Experimental results

CrN (film, coating on carburised steel) | measured | nanoindentation hardness 22.3 GPa
Ti2AlC (film, annealed magnetron-sputtered multilayer, fine-grained) | measured | nanoindentation hardness 10.2 GPa
TiN (film, 937 nm thick film) | measured | nanoindentation hardness 11.19 GPa
Cu3Sn (ε, orthorhombic) | measured | nanoindentation hardness 6.32 GPa
(ZrO2)0.97(Y2O3)0.03 (ceramic, tetragonal, average over depth, max load 500 mN) | measured | nanoindentation hardness 17 GPa
ZrN (50 mN load) | measured | nanoindentation hardness 24.3 GPa
Al2O3 (sapphire) | measured | nanoindentation hardness 27.5 GPa
NiTi (amorphous, nominal composition) | measured | nanoindentation hardness 7.9 GPa
SiC (amorphous, film, 7 um laser-deposited film on Si(100), grown at 700 C, 20 mN load, about 8% oxygen contamination) | measured | nanoindentation hardness 42.6 GPa
C0.56H0.42 (amorphous, film, hydrogenated amorphous carbon, PECVD at 400 C, low ion energy; composition in atomic fractions, 2% unassigned) | measured | nanoindentation hardness 2.7 GPa
Mo3Si ((100) face, 20 mN load, 298 K) | measured | nanoindentation hardness 22.5 GPa
SiC (F-43m, film, 3C, 3 um epitaxial film on Si(100), 50 nm peak indentation depth, 298 K) | measured | nanoindentation hardness 25 GPa
C (amorphous, film, diamond-like carbon, sputtered at 500 C, 300 W, on Al) | measured | nanoindentation hardness 22.5 GPa
TiN0.89 (Fm-3m, film, NaCl type, sputtered, -400 V substrate bias, 615 nm thick) | measured | nanoindentation hardness 12.5 GPa
TiN (film, DC sputtered, low density 4.79 g/cm3, N/Ti 0.98) | measured | nanoindentation hardness 18.3 GPa
TiN0.8 (film, approximate composition, 5 um magnetron-sputtered coating on steel, 298 K) | measured | nanoindentation hardness 18.1 GPa